By experiment, one obtains for CdSe (F-43m, zincblende) a band gap of 1.7 eV.
Measurements on CdSiP2 (I-42d, chalcopyrite) yield a band gap of 2.2 eV.
Measurements on LiCl (Fm-3m, rock salt, mostly low-temperature values) yield a band gap of 9.4 eV.
By experiment, one obtains for WS2 (monolayer, direct) a band gap of 2.4 eV.
By experiment, one obtains for NaTaO3 (perovskite, undoped photocatalyst) a band gap of 4.0 eV.
Measurements on NaF (approximate value, 298 K) yield a band gap of 12.0 eV.
Measurements on ZnO (P63mc, wurtzite, direct, 4 K) yield a band gap of 3.4 eV.
By experiment, one obtains for CuGa3Se5 a band gap of 1.8 eV.
Measurements on SnO2 (P42/mnm, rutile) yield a band gap of 3.7 eV.
By experiment, one obtains for La2Ti2O7 (layered perovskite) a band gap of 3.8 eV.
Measurements on Li2In2SiS6 (monoclinic) yield a band gap of 3.6 eV.
Measurements on NaF yield a band gap of 11.6 eV.
By experiment, one obtains for SiC (α, indirect) a band gap of 2.8 eV.
Measurements on Cd0.9Mn0.1Te (80 K) yield a band gap of 1.7 eV.
By experiment, one obtains for CdTe (F-43m, zincblende, 1.6 K) a band gap of 1.6 eV.
By experiment, one obtains for CdIn2Se2S2 (298 K) a band gap of 1.9 eV.